Experimental results

| compound | bond length [Å], measured |
|---|---|
| Ca (Im-3m, bcc (A2), high-temperature phase, above 720 K, for Ca-Ca) | 3.9 |
| LaN (Fm-3m, rock-salt, for La-N) | 2.6 |
| ZrO2 (monoclinic, bond Ib of ZrO7 polyhedron, for Zr-O) | 2.2 |
| SrCeO3 (Pnma, GdFeO3-type perovskite, mean over the BO6 octahedron, for Ce-O) | 2.2 |
| HgBr2 (Cmc21, HgBr2 type, orthorhombic, for Hg-Br) | 2.5 |
| Li3BN2 (P21/c, β, mean over coordination shell, for B-N) | 1.3 |
| ZrS3 (P21/m, ZrSe3 type, variant A, intrachain chalcogen pair, for S-S) | 2.1 |
| K2S (Fm-3m, antifluorite, for K-S) | 3.2 |
| K2MoOF5(H2O) (terminal oxygen, for Mo-O) | 1.7 |
| Co(NH3)6Co(CN)6 (ammine Co-N distance, for Co-N) | 2 |
| YbOI (P4/nmm, PbFCl type, for Yb-O) | 2.2 |
| LiBeAs (P4/nmm, ZrSiS type, for Be-As) | 2.3 |
| TiO2 (Pbca, brookite, shortest of six unequal bonds, for Ti-O) | 1.9 |
| Mn3SnC (cubic, shorter bonds, 0.67 of distribution, for Mn-Mn, 298 K) | 2.8 |
| FeNbO4 (P2/c, polycrystal, monoclinic, for Fe-O, 298 K) | 1.9 |
| Ba8Pt4Er3O17.5 (Pm-3m, square-planar Pt(II), for Pt-O) | 2 |
| AgCNO (orthorhombic, fulminate, for N-O) | 1.2 |
| RhP3 (Im-3, skutterudite, for Rh-P) | 2.3 |
| CaNaAlSi2O7 (P-421m, melilite, shortest Si-O, to O(2), for Si-O) | 1.6 |
| KCl (fcc, for K-Cl) | 3.1 |
| NaCl (Fm-3m, rock-salt, for Na-Cl, 298 K) | 2.8 |
| Se (rhombohedral Se6, mean value, for Se-Se) | 2.4 |
| CdS (from lattice constant, for Cd-S) | 2.5 |
| Sb2Se3 (amorphous, for Sb-Se) | 2.6 |
| K2S2O6 (for S-S) | 2.1 |
| Na2CO3 (α, Na on site II, six coplanar O; Na on site I has shorter Na-O, for Na-O) | 2.6 |
| CaTl (Pm-3m, CsCl type, for Ca-Tl) | 3.3 |
| HBO2 (III, orthorhombic, in planar BO3 units, for B-O) | 1.4 |
| S (S6, for S-S) | 2.1 |
| CdO2 (Pa-3, pyrite type, for O-O) | 1.5 |
| UIn3 (Pm-3m, AuCu3 type, for U-In) | 3.3 |
| LaFeO3 (perovskite, Fe-O1, for Fe-O) | 2 |